Experimental results

Task: give the experimental result for EuO (at 589 nm).
Answer: refractive index 2.35

Q: What refractive index has been measured for NaMnPO4 (at 589 nm, natrophilite, natural mineral, minor Fe for Mn, least principal value)?
A: 1.671.

Task: give the experimental result for Na12K3Ca6Fe3Zr3Si26O73(OH)Cl2 (R3m, at 589 nm, davinciite, along c).
Answer: refractive index 1.605

Q: What refractive index has been measured for CaMg(SiO3)2 (C2/c, at 589 nm, diopside, least principal value, 298 K)?
A: 1.664.

Q: What refractive index has been measured for PbWO4 (at 589 nm, stolzite, along c, 298 K)?
A: 2.182.

Task: give the experimental result for H4(NH4)2Fe2(PO4)4(H2O)1 (at 589 nm, middle principal value).
Answer: refractive index 1.68

Task: give the experimental result for ZnSe (film, at 600 nm, crystalline film, substrate 30 C).
Answer: refractive index 2.57

Task: give the experimental result for SnO2 (P42/mnm, at 589 nm, cassiterite, single value).
Answer: refractive index 2

Q: What refractive index has been measured for Mg6Fe2CO3(OH)16(H2O)4 (at 589 nm, sjogrenite, along c)?
A: 1.55.

Q: What refractive index has been measured for SiO2 (birefringent crystal, along c)?
A: 1.553.

Q: What refractive index has been measured for ZrSiO4 (I41/amd, at 589.3 nm, zircon, along c)?
A: 1.985.

Q: What refractive index has been measured for Ca(BiO)2(CO3)2 (I4/mmm, at 589 nm, beyerite, along c)?
A: 1.99.

Q: What refractive index has been measured for LiLu(SO4)2 (at 589 nm, greatest principal value)?
A: 1.567.

Q: What refractive index has been measured for Si3N4 (amorphous, film, LPCVD film, contains 4-8 at% H)?
A: 2.01.

Q: What refractive index has been measured for Cs2Mg(CrO4)2(H2O)6 (at 589 nm, greatest principal value)?
A: 1.6547.

Task: give the experimental result for K2Mg(SO4)2(H2O)6 (at 589 nm, picromerite, greatest principal value).
Answer: refractive index 1.4755

Q: What refractive index has been measured for P (at 589 nm, red, ditetragonal dipyramidal, along c)?
A: 3.15.

Q: What refractive index has been measured for MnSO4(H2O)4 (monoclinic, single value listed)?
A: 1.508.

Task: give the experimental result for (NH4)2SO4 (at 550 nm).
Answer: refractive index 1.528

Q: What refractive index has been measured for La2O3 (film, at 550 nm, deposited at 573 K)?
A: 1.9.

Task: give the experimental result for BaSO4 (Pnma, at 589 nm, baryte, natural, about 3% Sr, least principal value).
Answer: refractive index 1.637

Q: What refractive index has been measured for BaPd(CN)4(H2O)4 (at 589 nm, middle principal value)?
A: 1.646.

Q: What refractive index has been measured for LiF (at 300 nm, cubic, 298 K)?
A: 1.4087.

Task: give the experimental result for CaSO4(H2O)2 (at 535 nm, gypsum, greatest principal value, 378 K).
Answer: refractive index 1.53

Task: give the experimental result for SiO2 (amorphous, average refractive index).
Answer: refractive index 1.458

Task: give the experimental result for KAl3Si3O10(OH)2 (at 589 nm, muscovite, coarsely lamellar natural muscovite, greatest principal value).
Answer: refractive index 1.585

Q: What refractive index has been measured for Na2B4O7(H2O)5 (at 589 nm, along c)?
A: 1.474.

Task: give the experimental result for NH4UO2PO4(H2O)3 (at 589 nm, middle principal value).
Answer: refractive index 1.585

Q: What refractive index has been measured for Mg(OH)2 (at 589 nm, hexagonal, single value for anisotropic crystal)?
A: 1.57.

Task: give the experimental result for GaSb (zero-frequency limit, electronic part only, 298 K).
Answer: refractive index 3.81

Task: give the experimental result for LiH2PO3 (at 1060 nm, middle principal value).
Answer: refractive index 1.56

Task: give the experimental result for Mg1.58Fe0.42SiO4 (at 589 nm, olivine, natural meteoritic olivine, composition inferred from indices, greatest principal value).
Answer: refractive index 1.712